Experimental results

CdCr2Se4 (Fd-3m, spinel) by measurement -> magnetic order ferromagnetic
Fe2N0.78 (hcp) by measurement -> magnetic order ferromagnetic
Fe2O3 (haematite (α)) by measurement -> magnetic order antiferromagnetic
Pr0.6Ca0.4MnO3 (CE-type) by measurement -> magnetic order antiferromagnetic
Co2TiGa (Fm-3m, L2_1) by measurement -> magnetic order ferromagnetic
IrMnSb (F-43m, C1_b half-Heusler) by measurement -> magnetic order ferromagnetic
NdPdSb (P63/mmc, CaIn2 type) by measurement -> magnetic order antiferromagnetic
Co(ReO4)2 by measurement -> magnetic order ferromagnetic
SmTiO3 (G-type) by measurement -> magnetic order antiferromagnetic
Er1.2Mo6Se8 by measurement -> magnetic order antiferromagnetic
UAs (double-K below 62 K, single-K type I above) by measurement -> magnetic order antiferromagnetic
ErBa2Cu3O7 (oxygen content 7-x, x not stated; rare-earth moments) by measurement -> magnetic order antiferromagnetic